Laboratory data

Measurements on Cr (fit to 10-300 K data, corrected from isotope to natural element) yield a Debye temperature of 510 K.
Measurements on NaCl (low-temperature value, near 0 K) yield a Debye temperature of 320 K.
By experiment, one obtains for Ge (from the -2 moment of the phonon spectrum (Debye-Waller type)) a Debye temperature of 297 K.
Measurements on Al (fitted to room-temperature data, calorimetric, 298 K) yield a Debye temperature of 390 K.
Measurements on Hg (α) yield a Debye temperature of 71.9 K.
By experiment, one obtains for MnCl2 (from heat capacity using layer-lattice formula, calorimetric) a Debye temperature of 327 K.
Measurements on Pb (Debye function fit to specific heat, calorimetric) yield a Debye temperature of 88 K.
By experiment, one obtains for Si (limit T to 0 K, calorimetric) a Debye temperature of 645 K.
By experiment, one obtains for KO2 a Debye temperature of 208 K.
By experiment, one obtains for Na (low-temperature limit, may be partly transformed to hcp, calorimetric) a Debye temperature of 158 K.
By experiment, one obtains for C60 (fullerene) a Debye temperature of 46 K.
By experiment, one obtains for Nb3Al (Pm-3n, A15, calorimetric) a Debye temperature of 290 K.
By experiment, one obtains for RbBr (Fm-3m, NaCl structure, low-temperature limit, calorimetric, 0 K) a Debye temperature of 131 K.
Measurements on CuZn (Pm-3m, β' (CsCl type), Debye model fit to second-order Doppler shift) yield a Debye temperature of 252 K.
Measurements on BN (adamantine) yield a Debye temperature of 1750 K.
By experiment, one obtains for Lu (P63/mmc, hcp) a Debye temperature of 185 K.
Measurements on Ag (value at 0 K, elastic) yield a Debye temperature of 226 K.
Measurements on Rh (Fm-3m, fcc, from specific heat between θ/2 and θ, calorimetric) yield a Debye temperature of 350 K.
By experiment, one obtains for NH4Br (solid, counted per ion, not per atom, elastic) a Debye temperature of 193 K.
Measurements on Se (amorphous, elastic) yield a Debye temperature of 96.4 K.
By experiment, one obtains for Na a Debye temperature of 152.5 K.
Measurements on RbI (Fm-3m, rock salt, elastic) yield a Debye temperature of 100.8 K.
Measurements on Pb (from heat capacity at T near the Debye temperature, calorimetric) yield a Debye temperature of 88 K.
By experiment, one obtains for Pd (moderate-temperature value) a Debye temperature of 275 K.
Measurements on B yield a Debye temperature of 1250 K.
Measurements on C (Fd-3m, diamond, from specific heat at higher temperatures, calorimetric) yield a Debye temperature of 1840 K.
Measurements on CdTe (limit T to 0 K, calorimetric) yield a Debye temperature of 160 K.
Measurements on Fe (Im-3m, α) yield a Debye temperature of 462 K.
By experiment, one obtains for Si (mostly from very low temperature heat capacity, calorimetric) a Debye temperature of 645 K.
By experiment, one obtains for HfNbReTiZr (Im-3m, bcc, calorimetric) a Debye temperature of 255 K.
By experiment, one obtains for Li (from room-temperature elastic constants, elastic, 298 K) a Debye temperature of 312 K.
By experiment, one obtains for LiTi2O4 (Fd-3m, spinel, calorimetric, 10 K) a Debye temperature of 685 K.